composition & method & bulk modulus [GPa] \\
\hline
Al (from single-crystal elastic constants, 773.2 K) & experiment & 59.5 \\
MgAl2O4 (Fd-3m, spinel, adiabatic) & experiment & 203.1 \\
Ni (Rydberg-Vinet fit, updated ruby pressure scale, 300 K) & experiment & 176 \\
Cd (P63/mmc, hcp) & experiment & 46.7 \\